Values from experiment

| compound | cohesive energy [eV per atom], experimental |
|---|---|
| Th (standard sublimation enthalpy) | 5.97 |
| Si | 4.34 |
| Ti (hexagonal) | 4.86 |
| LiF | 4.45 |
| La (standard sublimation enthalpy) | 4.38 |
| TeCl4 | 2.11 |
| K (sublimation energy at 0 K, 0 K) | 0.948 |
| Mo (enthalpy of sublimation) | 6.81 |
| TiC | 7.3 |
| Rb (enthalpy of sublimation to monatomic gas at 298 K, 298 K) | 0.84994 |
| Sm (0 K) | 2.11 |
| Ti3O5 (monoclinic, 0 K) | 6.5978 |
| CuCl | 3.16 |
| In (tetragonal) | 2.49 |
| InI3 | 2.06 |
| Li (bcc) | 1.63 |
| Ir (heat of sublimation) | 6.9 |
| NiF2 | 4.26 |
| VC (Fm-3m, NaCl-type) | 6.865 |
| CsF | 3.56 |
| I (standard enthalpy of atomisation, not 0 K energy) | 1.114 |
| Si (standard sublimation enthalpy) | 4.66 |
| ZnTe | 2.28 |
| Ag (sublimation energy) | 2.96 |